## Cr3C2 (HV 0.05 microhardness)
Experimental results
Vickers hardness: 1350 kgf/mm²

## MgO (ceramic, approximate)
Experimental results
Vickers hardness: 700 kgf/mm²